Experimental results

compound, source, refractive index
"ZnO (film, at 550 nm, reactive DC sputtered)", experimental, 2
"Cu2ZnGeS4 (at 886 nm, at photon energy 1.4 eV)", experimental, 2.65
"Ca3SiO5 (at 589 nm, least principal value)", experimental, 1.718
LiF (typical value), experimental, 1.35
"Al(OH)3 (at 589 nm, bayerite)", experimental, 1.583
"Mg6Cr2(CO3)(OH)16(H2O)4 (at 589 nm, stichtite, greatest principal value)", experimental, 1.542
"Pt(NH3)2ClNO2 (at 589 nm, middle principal value)", experimental, 1.786
"(MgCO3)4Mg(OH)2(H2O)8 (at 589 nm, greatest principal value)", experimental, 1.522
"HgS (at 589 nm, red, hexagonal, higher of two listed values)", experimental, 3.2
"SrCO3 (at 589 nm, strontianite, middle principal value)", experimental, 1.66
"Pb3(PO4)2 (at 486 nm, along c)", experimental, 1.9618
"PbO (at 671 nm, litharge, tetragonal, lithium light, along c)", experimental, 2.535
"Zn(UO2)2(AsO4)2(H2O)10 (at 589 nm, metalodevite, tetragonal crystal)", experimental, 1.635
"K2Ca(CO3)2 (at 589 nm, bütschliite, in the basal plane)", experimental, 1.605
"KBH4 (Fm-3m, face-centred cubic)", experimental, 1.49
"Zn4O(PO4)2 (at 589 nm, greatest principal value)", experimental, 1.66